Measured properties

## WF6
Lab-measured results
melting point: 2.5 °C

## CaCl2(H2O)
Lab-measured results
melting point: 187 °C

## (NPF2)7 (cyclic heptamer)
Lab-measured results
melting point: -61 °C

## Cu2FePbSe4 (orthorhombic, congruent)
Lab-measured results
melting point: 557 °C

## Y2O3 (cubic)
Lab-measured results
melting point: 2425 °C

## ReF5
Lab-measured results
melting point: 48 °C

## MgZn2 (congruent)
Lab-measured results
melting point: 599 °C

## Fe3C (orthorhombic)
Lab-measured results
melting point: 1250 °C

## VO (face-centred cubic, NaCl type)
Lab-measured results
melting point: 1790 °C

## Zn2SiO4
Lab-measured results
melting point: 1500 °C

## Pb3O4 (under oxygen pressure)
Lab-measured results
melting point: 830 °C

## S16N2
Lab-measured results
melting point: 122 °C

## TiSi (incongruent (peritectic))
Lab-measured results
melting point: 1570 °C

## ThB6 (Pm-3m, CaB6 type, approximate)
Lab-measured results
melting point: 2450 °C

## Cs2O3
Lab-measured results
melting point: 400 °C

## WOCl4 (I4)
Lab-measured results
melting point: 211 °C